Se (polycrystal, for Sb, 323 to 423 K) | experimental | activation energy of diffusion 6.6 kcal/mol
Ni (trace Cu, for Cu, 1073 to 1323 K) | experimental | activation energy of diffusion 61 kcal/mol
Sn (for Cd, along [100], 463 to 498 K) | experimental | activation energy of diffusion 27 kcal/mol
NiCr2O4 (spinel, for Cr) | experimental | activation energy of diffusion 73 kcal/mol
Ti (polycrystal, β, higher-energy term of two, for Co, 1173 to 1873 K) | experimental | activation energy of diffusion 52.5 kcal/mol
Fe0.9968Mo0.0032 (polycrystal, paramagnetic range, for Fe, 953 to 1173 K) | experimental | activation energy of diffusion 62.9 kcal/mol
Fe0.8Ni0.2 (polycrystal, for Fe, 1073 to 1573 K) | experimental | activation energy of diffusion 75 kcal/mol
Ni (self-diffusion, average of experimental values, for Ni) | experimental | activation energy of diffusion 64 kcal/mol
Cr0.1522Fe0.8478 (polycrystal, α, paramagnetic, for Fe, 999 to 1050 K) | experimental | activation energy of diffusion 51.5 kcal/mol
Ti (polycrystal, β, high-energy term of two-exponential fit, for Cr, 1243 to 1923 K) | experimental | activation energy of diffusion 65.5 kcal/mol
Fe0.9205Al0.0795 (polycrystal, for Fe) | experimental | activation energy of diffusion 60 kcal/mol
Ag (for In, 886 to 1209 K) | experimental | activation energy of diffusion 40.63 kcal/mol
Co0.89Ni0.11 (for Co, 1436 to 1666 K) | experimental | activation energy of diffusion 69.3 kcal/mol
Th (β, chemical diffusion, 50-400 ppm N, for N, 1723 to 1988 K) | experimental | activation energy of diffusion 17 kcal/mol
Pd (for Pd, 1323 to 1773 K) | experimental | activation energy of diffusion 63.6 kcal/mol
Fe (polycrystal, γ, for Cr, 1223 to 1673 K) | experimental | activation energy of diffusion 69.7 kcal/mol
RbAl11O17 (β-alumina, for Rb) | experimental | activation energy of diffusion 7.18 kcal/mol
Ni (above Curie point, for H, 623 to 873 K) | experimental | activation energy of diffusion 8.9 kcal/mol
Al2O3 (sapphire, anhydrous, for O) | experimental | activation energy of diffusion 148 kcal/mol
Se (for S, in the basal plane, 333 to 363 K) | experimental | activation energy of diffusion 26.5 kcal/mol
Si (for O, 1373 to 1553 K) | experimental | activation energy of diffusion 55.3 kcal/mol
Cu (Fm-3m, fcc, for Cu, 931 to 1335 K) | experimental | activation energy of diffusion 47.1 kcal/mol
Ti (Im-3m, β (bcc), low-temperature range of non-Arrhenius data, for V, 1173 to 1523 K) | experimental | activation energy of diffusion 32.2 kcal/mol
Fe0.6602Mn0.3398 (polycrystal, for Mn, 983 to 1573 K) | experimental | activation energy of diffusion 57.8 kcal/mol